[lab-measured] Mg0.85Fe0.15SiO3 (orthopyroxene, displacement along [-101], along [101]): transverse speed of sound = 4.898 km/s